Experimental results

KNbO3 (at 430 nm, orthorhombic, middle principal value, 295 K) by measurement -> refractive index 2.4145